Laboratory data

composition	unit cell (lab-measured)
CuZn3 (film, ε, in cold-sprayed Cu-Zn coating, 450 C air)	a = 2.754 Å, c = 4.296 Å
NiFe0.5Cr1.5O4 (polycrystal, spinel, first sample, quenched, 298 K)	a = 8.311 Å